compound, source, elastic constant C22 [GPa]
"MgSiO3 (protoenstatite, 298 K)", measured, 152